Measured properties

| compound | cohesive energy [kJ/mol], experimental |
|---|---|
| V (Im-3m, bcc, enthalpy of atomisation) | 514.2 |